Measured properties

SiO2 (α-quartz) | experimental | piezoelectric coefficient d12 -2.3 pC/N